Values from experiment

According to lab measurements, Co (film, evaporated in ultra-high vacuum) has a work function of 4.97 eV.

In the laboratory, Hf (zero-temperature intercept of linear fit in T) shows a work function of 3.6 eV.

In the laboratory, Zr (approximate mid-value of reported values) shows a work function of 4 eV.

In the laboratory, Gd2O3 (effective thermionic work function, 1673 K) shows a work function of 3.11 eV.

According to lab measurements, Si ((001) face, clean 2x1 reconstructed surface) has a work function of 4.82 eV.

According to lab measurements, Si (cubic, 300 K) has a work function of 4.6 eV.

According to lab measurements, Bi has a work function of 4.62 eV.

In the laboratory, Y shows a work function of 3.1 eV.

According to lab measurements, ZrC has a work function of 3.8 eV.

In the laboratory, Tb shows a work function of 3 eV.

According to lab measurements, Ni has a work function of 5.3 eV.

In the laboratory, Ru ((11-24) face) shows a work function of 4.52 eV.